Values from experiment

compound & method & unit cell \\
\hline
MnTa2O6 (columbite) & experiment & c = 5.1 Å \\
Hf (α, hcp, 298 K) & experiment & a = 3.21 Å, c = 5.09 Å \\
Pb(OH)Cl (paralaurionite) & experiment & a = 10.79 Å, b = 3.98 Å, c = 7.19 Å \\
CaSiO3 (high-pressure triclinic ring silicate polymorph, synthesised at 65 kbar) & experiment & a = 6.7 Å, b = 9.26 Å, c = 6.67 Å \\
In4GeSe4 (cubic) & experiment & a = 12.48 Å \\
GaGeTe (rhombohedral) & experiment & a = 4.05 Å, c = 34.65 Å \\
Ta2AlC (MAX phase) & experiment & a = 3.07 Å, c = 13.8 Å \\
CeTe3 (NdTe3 type) & experiment & c = 4.38 Å \\
In0.21Co4Sb12 (filled skutterudite, 100 K) & experiment & a = 9.04 Å \\
Ru0.398Rh0.602 (ε, annealed at 950 °C) & experiment & a = 2.71 Å, c = 4.34 Å \\
ZnIn2S4 (R3m, hexagonal axes, 12-layer sulfur stacking) & experiment & a = 3.85 Å, c = 37.06 Å \\
Cr0.68Se (P3m1, powder, T' (trigonal, P3m1)) & experiment & a = 3.61 Å, c = 5.78 Å \\
KTaO3 (cubic perovskite) & experiment & a = 3.99 Å \\
La2CuO4 (powder, Abma setting, annealed 500 C in Ar, slightly oxygen deficient) & experiment & a = 5.36 Å, b = 5.41 Å, c = 13.14 Å \\
CuFeS2 (I-42d, powder, chalcopyrite, natural sample, possibly slightly substituted or oxidised) & experiment & a = 5.27 Å, c = 10.39 Å \\
Ti8Mn3Ru18B8 (P4/mbm, 298 K) & experiment & a = 17.54 Å, c = 2.96 Å \\
Pt(NH3)2Cl4 (α) & experiment & a = 5.73 Å, c = 10.39 Å \\
AlSb (cubic, 300 K) & experiment & a = 6.14 Å \\
AlO(OH) (böhmite (γ)) & experiment & a = 3.69 Å, b = 12.23 Å, c = 2.86 Å \\
Tl2PbFe(NO2)6 (J2_1 or related) & experiment & a = 10.41 Å \\
(NH4)2MoBr5(H2O) & experiment & a = 14.42 Å, b = 10.37 Å, c = 7.52 Å \\
LuCo4B4 (P42/nmc, 298 K) & experiment & a = 5 Å, c = 6.95 Å \\
MoO3(H2O)0.5 (P63/m, h, hexagonal) & experiment & a = 10.58 Å, c = 3.73 Å \\
Na2Pb6Nd2(AsO4)6Cl2 (P63/m, powder, apatite-type) & experiment & a = 10.08 Å, c = 7.21 Å \\